AlSb (with InAs, AlSb's edge is higher) by measurement -> size of the conduction band offset 1.37 eV
ZnTe (amorphous Ge on cleaved ZnTe, with Ge) by measurement -> size of the conduction band offset 0.64 eV